Measured properties

As measured, CeSb (powder) is found to have a unit cell of a = 6.422 Å.
Pb2(NO3)(PO4)(H2O) was studied experimentally, and its unit cell equals a = 19.511 Å, b = 7.37 Å, c = 10.994 Å.
Ag2Pb3Ge2S8 (ruizhongite, cubic) was studied experimentally, and its unit cell equals a = 14.056 Å.
Ni2NbGa (Fm-3m, Cu2MnAl type) was studied experimentally, and its unit cell equals a = 5.958 Å.
As measured, Sc2S3 (orthorhombic, Sc2S3 type) is found to have a unit cell of a = 10.41 Å, b = 7.38 Å, c = 22.05 Å.
CdY2S4 (Fd-3m, spinel) was studied experimentally, and its unit cell equals a = 11.172 Å.
As measured, K0.70Sn2.70Bi11.30Se20 is found to have a unit cell of a = 16.139 Å, b = 4.147 Å, c = 17.009 Å.
As measured, Cu3B7O13Cl (boracite, pseudocubic cell, below ferroelectric transition, 295 K) is found to have a unit cell of a = 11.935 Å.
NiSO4(H2O)7 (morenosite) was studied experimentally, and its unit cell equals a = 11.8 Å, b = 12 Å, c = 6.81 Å.
As measured, Fe3PtN (perovskite) is found to have a unit cell of a = 3.857 Å.
PuPO4 (monazite) was studied experimentally, and its unit cell equals a = 6.764 Å, b = 6.998 Å, c = 6.454 Å.
CsMnGaF6 (Fd-3m, RbNiCrF6 type) was studied experimentally, and its unit cell equals a = 10.42 Å.
Cu2MnSnS4 (tetragonal) was studied experimentally, and its unit cell equals a = 5.506 Å.
U2Ni2SnH2.4 (powder) was studied experimentally, and its unit cell equals a = 7.365 Å, c = 3.754 Å.
As measured, PH4I (B25 type) is found to have a unit cell of a = 6.35 Å, c = 4.63 Å.
As measured, NH4Br (Fm-3m, NaCl type, 523 K) is found to have a unit cell of a = 6.9 Å.